As measured, RbPb2Cl5 (P21/c, at 630 nm, monoclinic) is found to have a refractive index of 2.019.